Laboratory data

compound, source, quadrupole splitting [mm/s]
"FeSO4(H2O)7 (for Fe, 333 K)", experimental, 3.1
"Bi0.475Dy0.025Pb0.5Fe0.75Nb0.25O3 (P4mm, ceramic, tetragonal perovskite, magnetically split sextet, subspectrum S2, for Fe, 77 K)", experimental, 0.041
"(NH4)2FeF5(H2O) (powder, for Fe, 77 K)", experimental, 0.42
"Na2MnFeF7 (two Fe sites unresolved, for Fe, 297 K)", experimental, 0.5
"FeNbO4 (monoclinic, Fe3+, for Fe, 298 K)", experimental, 0.43
"XeF4 (solid, 39.58 keV 129Xe resonance, for Xe, 4.2 K)", experimental, 41.04
"Li3.59Ti2.83Fe0.13O7 (Pnma, ramsdellite, octahedral Fe(II), 15% subspectrum; electrochemically lithiated, for Fe)", experimental, 1.39
"YFeO3 (magnetically ordered state, for Fe, 4.2 K)", experimental, 0.08
"SrFe6Cr6O19 (4f1 site, paramagnetic, for Fe, 870 K)", experimental, 0.32
"OsP2 (189Os 69.6 keV line, as eQVzz/4 with asymmetry factor, for Os)", experimental, 3.83
"Ca2Mg4.7Fe0.3Si8O22(OH)2 (amphibole, octahedral Fe2+, area fraction 0.10, for Fe, 77 K)", experimental, 1.86
"BaFe2Se3 (for Fe, 300 K)", experimental, 0.71
"FeAs2 (löllingite, for Fe, 298 K)", experimental, 1.68
"Ca0.2Fe1.8Si2O6 (pyroxene, Fe2+ at M1, 3Fe neighbours, synthetic, for Fe, 298 K)", experimental, 2.619
"Zn0.7Mg0.15Fe0.15Al2O4 (spinel, tetrahedral Fe2+, 76% component, for Fe, 298 K)", experimental, 0.23
"Fe2W (P63/mmc, C14, for Fe, 298 K)", experimental, 0.24
"TbMn6Sn5.4Ga0.6 (Sn-2c site, moments along c, for Sn, 167 K)", experimental, 1.11
"Fe2O3 (powder, hematite, natural, in sedimentary rock, possibly Al/Ti substituted, for Fe, 78 K)", experimental, 0.18
"SnWO4 (beta, for Sn, 77 K)", experimental, 1.38
"Fe2(PO4)O (Pnma, α, Fe(II) site, for Fe, 295 K)", experimental, 2.386
"FeCoF5(H2O)2 (for Fe, 293 K)", experimental, 0.55
"KFe3(SO4)2(OH)6 (powder, jarosite, K-rich natural mineral, Chino mine, for Fe, 77 K)", experimental, 1.28
"Fe(NH3)6Cl2 (minor doublet component, coexists with single line, for Fe, 80 K)", experimental, 1.5
"Ti0.875Fe0.125O2 (P42/mnm, polycrystal, rutile, Fe3+ paramagnetic doublet, for Fe, 4.3 K)", experimental, 1.02
"BaFe12O19 (ceramic, 2b trigonal bipyramidal site, for Fe)", experimental, 2.31
"FeZn13 (C2/m, ζ, approximate, for Fe, 298 K)", experimental, 0.15
"ZnFe(CN)5NO (for Fe, 298 K)", experimental, 1.9
"SrFe12O19 (P63/mmc, powder, magnetoplumbite, 4f2 site, for Fe, 298 K)", experimental, 0.07
"Fe(BF4)2(H2O)6 (for Fe, 298 K)", experimental, 1.29
"Li2.44Ti2.83Fe0.13O7 (Pnma, ramsdellite, octahedral Fe(II), 80% subspectrum; electrochemically lithiated, for Fe)", experimental, 2.71
"FeSiO3 (Pbca, orthoferrosilite, Fe2+ at M2 site, for Fe, 4.2 K)", experimental, 1.975
"AlFe(CN)6 (for Fe, 300 K)", experimental, 0.24